In the laboratory, Rb shows a heat of fusion of 2.36 kJ/mol.

According to lab measurements, InLi has a heat of fusion of 26.8 kJ/mol.

According to lab measurements, BrF3 (orthorhombic) has a heat of fusion of 12.03 kJ/mol.

In the laboratory, Li2WO4 (R-3, trigonal) shows a heat of fusion of 28 kJ/mol.

In the laboratory, P (white) shows a heat of fusion of 0.66 kJ/mol.

In the laboratory, Te shows a heat of fusion of 17.7 kJ/mol.

In the laboratory, CdF2 shows a heat of fusion of 22.6 kJ/mol.

In the laboratory, Ga shows a heat of fusion of 5.61 kJ/mol.

In the laboratory, Zn (distorted hcp) shows a heat of fusion of 7.4 kJ/mol.

In the laboratory, POCl3 shows a heat of fusion of 13.11 kJ/mol.

According to lab measurements, MoOCl3 has a heat of fusion of 22 kJ/mol.

According to lab measurements, As2O3 has a heat of fusion of 18 kJ/mol.

According to lab measurements, Re has a heat of fusion of 33.11 kJ/mol.

According to lab measurements, NbBr5 has a heat of fusion of 24 kJ/mol.

According to lab measurements, RuO4 has a heat of fusion of 10.89 kJ/mol.

According to lab measurements, Mg(NO3)2(H2O)6 (P21/c) has a heat of fusion of 41 kJ/mol.

In the laboratory, SrF2 (at the melting point, 1750 K) shows a heat of fusion of 29.673 kJ/mol.

According to lab measurements, InCl has a heat of fusion of 17.2 kJ/mol.

In the laboratory, Yb (γ) shows a heat of fusion of 7.6567 kJ/mol.

According to lab measurements, CdSO4 has a heat of fusion of 20 kJ/mol.

According to lab measurements, ZrCl4 has a heat of fusion of 50 kJ/mol.

In the laboratory, Ga (β) shows a heat of fusion of 2.66 kJ/mol.

In the laboratory, HgCl2 shows a heat of fusion of 19.41 kJ/mol.

In the laboratory, As2S3 shows a heat of fusion of 29 kJ/mol.